What is the band gap of TaAl? It has none, as it is a metal.

The conduction band of NaAl11O17 lies about 6.0 eV above its valence band.

How wide is the band gap in CuAlSe2? It's 2.67 eV.

Al3Nb is a metal ($E_g$ = 0 eV).

The band gap of Al2S3 is 4.1 eV.

Al0.44In0.56P has a band gap of approximately 2.33 eV.